ScMo6S8 is a metal, with no band gap. Sc5Si3 is a metal (Eg = 0 eV).